| Crystal | Band gap (eV) |
|---|---|
| Y3Al5O12 | 6.5 |
| Am | 0 |
| Ar | 14.2 |
| ZnSiAs2 | 1.7 |
| PrOs4As12 | 0 |
| AsOsZr | 0 |